Values from experiment

compound & method & electronic permittivity \\
\hline
Na0.95Ca0.05Al1.05Si2.95O8 (albite, at optical frequencies) & experiment & 2.36 \\
AlSb (zincblende) & experiment & 10.2 \\
CuGaS2 (I-42d, along c, 300 K) & experiment & 6.1 \\
SrTiO3 (perovskite) & experiment & 5.2 \\
GaAs (zincblende, oscillator fit to infrared data) & experiment & 10.86 \\
TlCl & experiment & 4.76 \\
ZnSe (300 K) & experiment & 6.3 \\
Cu2O & experiment & 6.25 \\
RbCl (square of refractive index) & experiment & 2.18 \\
Na0.02Ca0.98Al1.98Si2.02O8 (plagioclase, at optical frequencies, natural sample) & experiment & 2.51 \\
HgTe & experiment & 15.1 \\
AgInSe2 (I-42d, chalcopyrite, along c) & experiment & 7.16 \\